Reported measurements

Researchers measured O2 (γ, upper limit of solid phase) and found that its melting point is 54.4 K. Researchers measured NaNO3 and found that its melting point is 582.53 K. When Kr (solid, triple point) is measured, the melting point is 115.76 K. When Os (hexagonal) is measured, the melting point is 3318 K. When Ni (approximate) is measured, the melting point is 1725 K. When KCN (I) is measured, the melting point is 895 K. When CaTiO3 (perovskite) is measured, the melting point is 2220 K. Researchers measured MgO and found that its melting point is 3173 K. When DyCl3 is measured, the melting point is 924 K. When Dy2O3 is measured, the melting point is 2583 K. When ZnI2 is measured, the melting point is 719.15 K. Researchers measured Al (fcc) and found that its melting point is 934 K. Researchers measured K2B6O10 (incongruent) and found that its melting point is 1098 K. Researchers measured Ru2Si3 (high-temperature modification, congruent, approximate) and found that its melting point is 2070 K. Researchers measured Ga (ITS-90 fixed point) and found that its melting point is 302.91 K. When KCN (cubic) is measured, the melting point is 907.7 K.